| formula | bulk modulus [GPa], measured |
|---|---|
| CdTe (F-43m, zincblende) | 42.5 |
| AgI (α (bcc), calculated from measured elastic constants, 613 K) | 13.5 |